Reported measurements

compound, source, piezoelectric coefficient d14 [pC/N]
"SiO2 (quartz, left-handed quartz; sign negative for right-handed)", experimental, 0.73
TeO2 (paratellurite), experimental, 8.1
"NaH3(SeO3)2 (x perpendicular to b' and c', y = b', 193 K)", experimental, -40
NH4H2PO4, experimental, 1.7
"GaAs (F-43m, zincblende, 77 K)", experimental, 2.6
"BiB3O6 (α, 298 K)", experimental, 11
"InP (F-43m, zincblende, Fe-doped, 300 K)", experimental, -1.8
"HIO3 (orthorhombic, 298 K)", experimental, 19
"KH2PO4 (tetragonal, 298 K)", experimental, 1.4
"SiO2 (α-quartz, sign depends on axis convention)", experimental, -0.67
"KH2PO4 (paraelectric, 298 K)", experimental, 1.3